The band gap in Hg₂Nb₂O₇ amounts to 1.8 eV. Pb₃Nb₂O₈'s band gap is around 2.72 eV.